Laboratory data

When CuMgAl2 (δ-CuMgAl2 (oC16), for Al-Al) is measured, the bond length is 2.78 Å. When Cu1.8Mo6S8 (R-3, rhombohedral, shortest intracluster distance, within Mo3 triangle, for Mo-Mo) is measured, the bond length is 2.683 Å. When TiO2 (P42/mnm, rutile, equatorial bonds, for Ti-O) is measured, the bond length is 1.949 Å. Researchers measured Mg(AlH4)2 (P-3m1, trigonal, average, for Mg-H) and found that its bond length is 1.833 Å. When Mg3Al2(SiO4)3 (pyrope, mean over octahedral Al site, for Al-O) is measured, the bond length is 1.886 Å. When Mn2SiO4 (Pnma, olivine type, T-O(1) bond, shortest in tetrahedron, for Si-O) is measured, the bond length is 1.619 Å. Researchers measured Th2MnN3 (Immm, U2CrN3 type, for Mn-N) and found that its bond length is 1.896 Å. Researchers measured Na2SeO4 (mean over SeO4 tetrahedron, for Se-O) and found that its bond length is 1.654 Å. Researchers measured Cu12Sb4S13 (tetrahedrite, Cu(1) site, four bonds, for Cu-S) and found that its bond length is 2.34 Å. When Nd2(SO4)3(H2O)8 (to O(5), one of eight Nd-O, for Nd-O) is measured, the bond length is 2.51 Å. Researchers measured NdTaO4 (P2/c, monoclinic, shortest of four Nd-O distances, for Nd-O) and found that its bond length is 2.371 Å. When Ag (Fm-3m, A1 (cubic closest-packed), for Ag-Ag) is measured, the bond length is 2.884 Å. When CdS (P63mc, wurtzite, average over the four bonds, for Cd-S) is measured, the bond length is 2.528 Å. Researchers measured YBa2Cu4O8 (Cmmm, Y-124, Ba-O1 site pair, for Ba-O) and found that its bond length is 2.74 Å. When CdZn2(PO4)2 (grand mean over phosphate tetrahedra, for P-O) is measured, the bond length is 1.54 Å. Researchers measured W (bcc, for W-W) and found that its bond length is 2.73 Å.